Measured properties

According to lab measurements, Ir (Fm-3m, fcc, 300 K) has a bulk modulus of 355 GPa. According to lab measurements, TiN (Fm-3m, rock salt (B1)) has a bulk modulus of 288 GPa. In the laboratory, CaF2 (Fm-3m, CaF2 type) shows a bulk modulus of 82 GPa. In the laboratory, Cu0.9231Si0.0769 shows a bulk modulus of 139.5 GPa. According to lab measurements, MgO (Fm-3m, rock salt, isothermal, from single-crystal elastic constants, 293 K) has a bulk modulus of 161.03 GPa. According to lab measurements, CoF2 (P42/mnm, rutile, adiabatic, Hill average from single-crystal elastic constants, 298 K) has a bulk modulus of 110.41 GPa. According to lab measurements, Al (Fm-3m, isothermal) has a bulk modulus of 72.5 GPa. In the laboratory, Mg2SiO4 (wadsleyite (β), adiabatic, 298 K) shows a bulk modulus of 174 GPa. According to lab measurements, Bi (isothermal, 298 K) has a bulk modulus of 31.5 GPa. According to lab measurements, LiBr has a bulk modulus of 24.3 GPa. In the laboratory, Fe0.945O (wüstite, 298 K) shows a bulk modulus of 157 GPa. In the laboratory, BN (3-coordinate) shows a bulk modulus of 36.7 GPa.